composition	thermal conductivity (experimental) [W/(m K)]
Be (grade S-200)	220
Cr2AlC (298 K)	23
Cu0.66Zn0.34 (brass, 65% Cu-35% Zn, 273 K)	120
Cu0.7Zn0.3 (brass, Cu 70% Zn 30%, 373.2 K)	128
Nd (polycrystal, 300 K)	17
Al6Si2O13 (ceramic, mullite, ceramic of density 2.80 g/cm3, 298 K)	3.5
Hg (rhombohedral, along c, 200 K)	34.1
Be (473 K)	144